- LaMnO3.165 (rhombohedral distorted perovskite, hexagonal axes): unit cell (experimental) a = 5.507 Å, c = 13.333 Å
- Tl(VO2)(HPO4): unit cell (experimental) a = 9.257 Å, b = 17.518 Å, c = 6.81 Å
- Ba2CdNiAl2F14 (BaMnGaF7 type): unit cell (experimental) a = 13.614 Å, b = 5.209 Å, c = 14.504 Å
- Ba(Li0.5Re0.5)O3 (Fm-3m, (NH4)3FeF6 type): unit cell (experimental) a = 8.118 Å
- Ca2IrH5 (Fm-3m, powder, fluorite-type metal lattice): unit cell (experimental) a = 7.29 Å
- UO2(OH)2 (β'): unit cell (experimental) a = 6.295 Å, b = 5.636 Å, c = 9.929 Å
- Mg0.55Cd0.45Fe2O4 (Fd-3m, ceramic, spinel, sintered at 910 C with 2.5 wt% Bi2O3, minor Bi24Fe2O39 second phase, 303 K): unit cell (experimental) a = 8.513 Å
- Y (Im-3m, β, bcc, phase stable above 1490 C): unit cell (experimental) a = 4.11 Å
- Ba2Si3O8 (monoclinic cell): unit cell (experimental) a = 12.51 Å, b = 4.69 Å
- Ho2Si2O7 (powder, type D (monoclinic)): unit cell (experimental) b = 10.842 Å, c = 4.696 Å
- Tb3MnB7 (298 K): unit cell (experimental) a = 3.442 Å, b = 15.818 Å, c = 9.357 Å
- Al2Cu (θ): unit cell (experimental) a = 6.07 Å, c = 4.87 Å
- PrSi2 (I41/amd, tetragonal, ThSi2 type): unit cell (experimental) a = 4.2 Å, c = 13.76 Å
- Hf (P63/mmc, hcp (A3), 293 K): unit cell (experimental) a = 3.188 Å, c = 5.044 Å
- UBi2 (P4/nmm, Fe2As type): unit cell (experimental) a = 4.45 Å, c = 8.92 Å
- Mg2Nd (Fd-3m, Cu2Mg type): unit cell (experimental) a = 8.674 Å